Task: give the experimental result for Ba(Bi0.5Ta0.5)O3 ((NH4)3FeF6 type ordered perovskite).
Answer: unit cell a = 8.568 Å

Task: give the experimental result for NiMgSiO4 (olivine, Pbnm setting, partially ordered Ni/Mg).
Answer: unit cell a = 4.737 Å, b = 10.172 Å, c = 5.937 Å